Laboratory data

Experiments find that BeO (ceramic, at 1 MHz, bulk density 2.8 g/cm3) has a static permittivity of 6.5.

Experiments find that SrCO3 (strontianite, at 167 kHz) has a static permittivity of 8.85.